Reported measurements

Cu (polycrystal, 90 K) was studied experimentally, and its thermal conductivity equals 466 W/(m K).

As measured, Mg2Al4Si5O18 (ceramic, cordierite, 293 K) is found to have a thermal conductivity of 1.3 W/(m K).

Cu (99.9% pure, 273 K) was studied experimentally, and its thermal conductivity equals 385 W/(m K).

SiO2 (amorphous, film, evaporated, 600 nm thick, 1970 kg/m3, 300 K) was studied experimentally, and its thermal conductivity equals 0.93 W/(m K).